Experimental results

Experiment gives Cs2Mg(MoO4)2(H2O)4 (P21/c, calculated from measured unit cell) a density of 3.362 g/cm³.
Experiments find that Na3AlF6 (cubic, 833 K) has a density of 2.77 g/cm³.
Experiments find that Th has a density of 11.68 g/cm³.
Experiments find that La0.7Pb0.3Fe0.5Ti0.5O3 (powder, orthorhombic perovskite, X-ray density) has a density of 7.07 g/cm³.